When Mn1.2Cr1.8O4 (spinel, 1073 K) is measured, the linear thermal expansion coefficient is 6.8 10⁻⁶/K.
Researchers measured Mn (I-43m, α, recommended value, 900 K) and found that its linear thermal expansion coefficient is 45.5 10⁻⁶/K.
When TiC (ceramic, mean up to the stated temperature) is measured, the linear thermal expansion coefficient is 9.7 10⁻⁶/K.
When B2O3 (amorphous, 293 to 573 K) is measured, the linear thermal expansion coefficient is 16.16 10⁻⁶/K.